Experimental results

[experimental] Y: melting point = 1528 °C
[experimental] Rb0.36Sn2.36Bi11.64Se20 (congruent): melting point = 675 °C
[experimental] Os (approximate): melting point = 3045 °C
[experimental] As2O3 (arsenolite (cubic)): melting point = 275 °C
[experimental] Cu2CdSnS4 (incongruent): melting point = 905 °C
[experimental] YI3 (R-3, FeCl3 type): melting point = 997 °C
[experimental] BaCO3 (orthorhombic): melting point = 1555 °C
[experimental] ClFO3 (solid): melting point = -147.7 °C
[experimental] ReP: melting point = 1200 °C
[experimental] Na2Tl (incongruent): melting point = 154 °C
[experimental] PdCl2: melting point = 679 °C
[experimental] Ge4S6I4 (trigonal, incongruent): melting point = 310 °C
[experimental] Ca(AlO2)2: melting point = 1592 °C
[experimental] Pd4B (incongruent, approximate composition): melting point = 1138 °C
[experimental] Ge (approximate): melting point = 938 °C
[experimental] Ta0.8Hf0.2C (approximate liquidus maximum, composition approximate): melting point = 3930 °C